formula, source, thermal conductivity [W/(cm K)]
"Zn (solid at its freezing point, 693 K)", experimental, 1